UAu₂Al has no band gap: it is a metal.

ZnAl₂S₄ ($E_g$ = 3.42 eV) is a wide-gap material.